The energy gap of Na3CuSnSe4 is 2.07 eV. NaSb3F10 possesses an energy gap of approximately 5.0 eV. Take the energy gap of Na6Cd7S10 to be approximately 2.62 eV. Another example is sodium bromate, with an energy gap of approximately 4.85 eV.